Experimental results

Q: What longitudinal speed of sound has been measured for Na0.84Ca0.16Al1.16Si2.84O8 (plagioclase, along [100])?
A: 5.68 km/s.

Q: What longitudinal speed of sound has been measured for CaTiO3 (perovskite, isotropic aggregate)?
A: 8.84 km/s.

Task: give the experimental result for SiO2 (quartz, 303 K).
Answer: longitudinal speed of sound 5.74 km/s

Task: give the experimental result for ZnS (α, along [001]).
Answer: longitudinal speed of sound 5.82 km/s

Q: What longitudinal speed of sound has been measured for MnO (isotropic average from elastic moduli, 300 K)?
A: 6.68 km/s.

Task: give the experimental result for CoSb3 (Im-3, skutterudite, 95% dense, 298 K).
Answer: longitudinal speed of sound 4.65 km/s

Task: give the experimental result for CaCO3 (calcite).
Answer: longitudinal speed of sound 6.66 km/s

Q: What longitudinal speed of sound has been measured for Mn3Al2Si3O12 (Ia-3d, spessartine garnet, along [001])?
A: 8.55 km/s.